## Al2O3 (R-3c, ceramic, α (corundum), high-density sintered, >99.9 wt% Al2O3)
Measured results
Vickers hardness: 19.3 GPa

## KCl (forged single crystal, 298 K)
Measured results
Vickers hardness: 0.12 GPa

## Cu4Al3 (polycrystal, ζ, 49 N load)
Measured results
Vickers hardness: 6.22 GPa

## Co
Measured results
Vickers hardness: 1.4 GPa

## B4C
Measured results
Vickers hardness: 28 GPa

## SiC (ceramic, HV1, major grains in reaction-bonded SiC)
Measured results
Vickers hardness: 23.6 GPa

## Ag (annealed)
Measured results
Vickers hardness: 0.25 GPa

## HfC (298 K)
Measured results
Vickers hardness: 27 GPa

## NbN0.84 (Fm-3m, B1 (NaCl), 300 K)
Measured results
Vickers hardness: 13 GPa

## Tb3Ga5O12 (ceramic, approximate)
Measured results
Vickers hardness: 12.5 GPa

## Fe83B17 (amorphous, Meyer hardness, 1.08 HV, load about 2 N)
Measured results
Vickers hardness: 10.044 GPa

## Ta (1073 K)
Measured results
Vickers hardness: 0.37 GPa